The band-gap energy is 1.86 eV for TlGaSn2Se6 and 3.2 eV for thallous chloride (TlCl).